formula	electron affinity (experimental) [eV]
C (graphene, bilayer graphene, nominal value)	4.71
C60 (fullerite)	3.6
Ga2O3 (film, printed film about 4 nm thick)	3.5
TiO2 (I41/amd, anatase)	3.9